Another example is monocalcium ferrite, with a band gap of 1.9 eV. Calcium lanthanum sulphide (CaLa₂S₄) exhibits a band gap of around 2.7 eV. What is the band gap of CaCuO₂? It is 1.5 eV. For dicalcium silicide (Ca₂Si), the band gap is 0.9 eV.